{"formula": "Pb", "source": "measured", "vacancy migration energy [eV]": 0.6}